Laboratory data

composition, source, refractive index
"NaAlSi2O6 (at 589 nm, jadeite, natural jade, greatest principal value)", experimental, 1.7
"Ca2Mg5Si8O22F2 (at 589 nm, fluor-tremolite, monoclinic, middle principal value)", experimental, 1.6
"LiInS2 (at 10600 nm, least principal value)", experimental, 2
Cs2SeO4 (at 589 nm), experimental, 1.6
"CsI (at 10600 nm, CsCl type)", experimental, 1.7
"PbFe3AsO4SO4(OH)6 (at 589 nm, beudantite, in the basal plane)", experimental, 2
"Al(OH)3 (at 589 nm, gibbsite, least principal value)", experimental, 1.6
"Sr2B11O16(OH)5(H2O) (at 589 nm, veatchite-A, greatest principal value)", experimental, 1.6
"Au ((110) face, at 12398 nm, electropolished)", experimental, 8.2
"LiB3O5 (at 1060 nm, greatest principal value, 293 K)", experimental, 1.6
"Na19.4Al19.6Si28.4O96(H2O)14.2 (Ia-3d, powder, at 589 nm, analcite, 298 K)", experimental, 1.5
PbSe (at 10420 nm), experimental, 4.7
"BN (F-43m, zincblende, infrared, high-frequency limit, 300 K)", experimental, 2.1
"Cu (film, at 650 nm, evaporated mirror coating)", experimental, 0.14
"Te (at 6000 nm, thin-film databook value)", experimental, 4.9
"ZnSO4(H2O)7 (at 589 nm, greatest principal value)", experimental, 1.5
Na2SO4 (at 589 nm), experimental, 1.5
"LiAl(SiO3)2 (at 589 nm, γ, greatest principal value)", experimental, 1.5
"NH4Nd(SeO4)2 (at 589 nm, least principal value)", experimental, 1.7
"Ca(VO)2(PO4)2(H2O)5 (at 589 nm, sincosite, middle principal value)", experimental, 1.7
"MgAlBO4 (at 589 nm, sinhalite, middle principal value)", experimental, 1.7
Y3Al5O12 (Ce-doped scintillator), experimental, 1.8
"Fe3Mg4Si8O22(OH)2 (at 589 nm, greatest principal value)", experimental, 1.7
"SmCl3(H2O)6 (at 589 nm, greatest principal value)", experimental, 1.6